Values from experiment

Experiments find that NaH3(SeO3)2 (β, ferroelectric phase, below -79 C, intrinsic absorption edge) has a temperature slope of the gap of -0.42 meV/K.

Experiment gives Ge (linear fit around 300 K, 300 K) a temperature slope of the gap of -0.38 meV/K.

Experiment gives Ge (thermal gap) a temperature slope of the gap of -0.4 meV/K.

Experiment gives GaSb a temperature slope of the gap of -0.41 meV/K.

Experiments find that GaAs (F-43m, zincblende, 300 K) has a temperature slope of the gap of -0.5 meV/K.

Experiments find that As2Se3 (amorphous, optical gap) has a temperature slope of the gap of -1.1 meV/K.

Experiments find that ZnS (F-43m, sphalerite) has a temperature slope of the gap of -0.36 meV/K.

Experiments find that FeSi2 (derived from thermal conductivity, thermal conductivity, 700 to 1200 K) has a temperature slope of the gap of -0.45 meV/K.